Laboratory data

composition	density (lab-measured) [g/cm³]
Al2SiO4F2 (topaz, specific gravity, natural stones other than yellow, brown or light red)	3.6
Bi4Ge3O12 (298 K)	7.1